Reported measurements

composition, source, unit cell
"AlB2 (P6/mmm, hexagonal)", experimental, "a = 3 Å, c = 3.25 Å"
"Fe0.3Cr0.7I2 (CrI2(I) type, monoclinic)", experimental, "a = 7.39 Å, b = 3.96 Å, c = 7.41 Å"
"PbAl3(OH)6(AsO4)(SO4) (R-3m, hidalgoite)", experimental, "a = 7.07 Å, c = 16.98 Å"
Ca2Fe9O13, experimental, "a = 10.02 Å, b = 3.05 Å, c = 16.88 Å"
"Ni21U2B6 (Fm-3m, Cr23C6 type (tau))", experimental, a = 10.65 Å
HgGa2Se4 (I-4), experimental, a = 5.7 Å
Nb2PdS6, experimental, "a = 9.99 Å, b = 3.3 Å, c = 11.69 Å"
SrF2, experimental, a = 5.79 Å
FeB2P2O7(OH)5 (monoclinic), experimental, "a = 17.75 Å, b = 6.72 Å, c = 7.06 Å"
"Ca9Si6O18(OH)6(H2O)2 (metajennite, I-centred monoclinic cell)", experimental, "a = 9.94 Å, b = 3.64 Å, c = 17.72 Å"
Zn12(UO2)Ca(CO3)3(OH)22(H2O)4 (znucalite), experimental, "a = 12.69 Å, b = 25.1 Å, c = 11.69 Å"
"IrTe (P63/mmc, NiAs type, 298 K)", experimental, "a = 3.94 Å, c = 5.39 Å"
"CaGeO3 (GdFeO3-type perovskite, ambient conditions)", experimental, "a = 5.26 Å, b = 5.27 Å, c = 7.45 Å"
"FeF2 (P42/mnm, rutile)", experimental, "a = 4.7 Å, c = 3.31 Å"
RuBe2 (hexagonal), experimental, "a = 5.9 Å, c = 9.1 Å"
"ZrPdSn (F-43m, powder, AgAsMg type)", experimental, a = 6.32 Å
"Ti (P63/mmc, film, hcp, strained as-deposited 15 nm film on GaN, out-of-plane)", experimental, c = 4.73 Å
Na3AlF6 (cryolite), experimental, "a = 5.4 Å, b = 5.6 Å, c = 7.78 Å"
"Al8Fe4La (I4/mmm, tetragonal)", experimental, c = 5.08 Å
"Ca9NiO(PO4)6 (P63/m, H5_7 type)", experimental, "a = 9.43 Å, c = 6.89 Å"
"AlAsO4 (trigonal, 293 K)", experimental, c = 11.21 Å
(Li(NH3)4)9Li3(Sn4)3(NH3)11, experimental, "a = 12.43 Å, b = 9.35 Å, c = 37.5 Å"
Co2C (orthorhombic), experimental, "a = 2.91 Å, b = 4.47 Å"
"MoB2 (P6/mmm, C32, 75 at% B)", experimental, "a = 3.03 Å, c = 3.12 Å"